Measured properties

- Si (radiation-induced defect, for A center): defect level below the conduction band (experimental) 0.17 eV
- Si (acceptor, after irradiation, for antimony-vacancy pair (E-center)): defect level below the conduction band (experimental) 0.44 eV
- InP (electron trap, for Cr): defect level below the conduction band (experimental) 0.4 eV
- Si (acceptor, -/0, for Mn): defect level below the conduction band (experimental) 0.11 eV
- SiC (film, 4H, M2 peak of bistable M center, other configuration, n-type, proton implanted, for C interstitial): defect level below the conduction band (experimental) 0.7 eV
- Si (charge transition (=/-), for divacancy): defect level below the conduction band (experimental) 0.23 eV
- GaN (film, triply charged (3+) state, Mg-doped, Coulomb term neglected, for N vacancy, 10 K): defect level below the conduction band (experimental) 0.53 eV
- SiC (P63mc, film, 4H, Z1/2 center, n-type, for C vacancy): defect level below the conduction band (experimental) 0.63 eV